{"formula": "Cu3HoS3 (P-3, trigonal, conductivity)", "source": "measured", "band gap [eV]": 1.65}
{"formula": "PbS (Fm-3m, rocksalt, direct, 373 K)", "source": "measured", "band gap [eV]": 0.44}